Reported measurements

Tm3Fe5O12 (Ia-3d, garnet) was studied experimentally, and its unit cell equals a = 12.352 Å.
K0.57WO3 (tetragonal) was studied experimentally, and its unit cell equals a = 12.317 Å, c = 3.841 Å.
FeF2 (P42/mnm, rutile, 298 K) was studied experimentally, and its unit cell equals a = 4.696 Å, c = 3.308 Å.
As measured, LaFeO3 (powder, orthorhombic perovskite, mechanochemical, calcined at 900 °C, La and Fe site occupancy 0.9) is found to have a unit cell of a = 5.555 Å, b = 5.561 Å, c = 7.867 Å.
Nb2O5 (I4/mmm, M) was studied experimentally, and its unit cell equals a = 20.44 Å.
Tl2Ba2CuO6 (I4/mmm) was studied experimentally, and its unit cell equals a = 3.859 Å, c = 23.127 Å.
Na2Ca3(CO3)4 (pseudo-orthorhombic Pnma cell; true symmetry P1n1; recovered from high pressure) was studied experimentally, and its unit cell equals a = 7.436 Å, b = 15.72 Å, c = 8.196 Å.
As measured, NbN (P63/mmc, δ', anti-NiAs type) is found to have a unit cell of a = 2.967 Å, c = 5.547 Å.
FeCr2O4 (Fd-3m, spinel) was studied experimentally, and its unit cell equals a = 8.376 Å.
TiCl3 (CrCl3 type) was studied experimentally, and its unit cell equals a = 6.14 Å, c = 17.4 Å.
As measured, Ca0.5NdSiO4 (nepheline type) is found to have a unit cell of a = 10.89 Å, c = 8.85 Å.
TbNi2B2C (I4/mmm, 298 K) was studied experimentally, and its unit cell equals c = 10.463 Å.
Na5GaO4 (orthorhombic) was studied experimentally, and its unit cell equals a = 10.26 Å, b = 5.95 Å, c = 18.06 Å.
As measured, InFeZn5O8 (R-3m, (1,5)-type) is found to have a unit cell of a = 3.288 Å, c = 57.28 Å.
As measured, Re (P63/mmc, hcp, 300 K) is found to have a unit cell of a = 2.761 Å, c = 4.457 Å.
Pu2Th (orthorhombic, tentative cell) was studied experimentally, and its unit cell equals a = 9.82 Å, b = 8.164 Å, c = 6.681 Å.